Values from experiment

Q: What electron mobility has been measured for Ga2O3 (film, β, approximate, Si-doped n-type, LPCVD on off-axis c-plane sapphire, 298 K)?
A: 110 cm²/(V s).

Task: give the experimental result for GaN (high-quality n-type material of vertical Schottky diode).
Answer: electron mobility 930 cm²/(V s)